Experimental results

formula & method & magnetic anisotropy constant [MJ/m³] \\
\hline
Er3Fe5O12 (298 K) & experiment & -0.0006 \\
Tb (uniaxial, 4.2 K) & experiment & -56.5 \\
Co88Cr8Ta4 (film, Ku, single-crystal (10.0) film on MgO(110) with Cr or CrTi underlayer, 290 K) & experiment & 0.22 \\
MgFe2O4 (spinel, K1, 88 K) & experiment & -0.015 \\
Er3Fe5O12 (K1, 298 K) & experiment & -0.0008 \\
CrO2 (powder, tetragonal, K1, typical recording particles) & experiment & 0.025 \\
Fe0.5Ni0.5 (573 K) & experiment & 0.0018 \\
Yb3Fe5O12 (garnet, 250 K) & experiment & -0.00075 \\
Co0.5Fe0.5 (nominal composition, 298 K) & experiment & -0.007 \\
Ti0.10Fe2.90O4 (K1, 200 K) & experiment & -0.0276 \\
Tm3Fe5O12 (298 K) & experiment & -0.0011 \\
Mg0.50Fe2.50O4 (88 K) & experiment & -0.006 \\
Fe (Im-3m, bcc) & experiment & 0.046 \\
NdFe11TiN (I4/mmm, ThMn12 type, 298 K) & experiment & 6.7 \\
Co0.8Fe2.2O4 (cubic ferrite, aged 3 days at 150 C, 293 K) & experiment & 0.29 \\
Sm3Co11B4 (K1, 4 K) & experiment & 16.9 \\